Experimental results

By experiment, one obtains for CdO (Fm-3m, rocksalt (B1), K' fixed at 4) a bulk modulus of 148 GPa.

By experiment, one obtains for Mg0.88Fe0.12SiO3 (perovskite, isothermal, from data above 20 GPa only, 298 K) a bulk modulus of 263 GPa.

By experiment, one obtains for CaO (Fm-3m, rocksalt, adiabatic) a bulk modulus of 114 GPa.

By experiment, one obtains for Li a bulk modulus of 12 GPa.

Measurements on Si yield a bulk modulus of 104 GPa.

Measurements on MgO (isothermal, Murnaghan fit to 94.1 GPa) yield a bulk modulus of 156 GPa.

By experiment, one obtains for Pb (adiabatic, Voigt-Reuss-Hill average, 298 K) a bulk modulus of 40 GPa.

By experiment, one obtains for Ir (Fm-3m, fcc, 300 K) a bulk modulus of 355 GPa.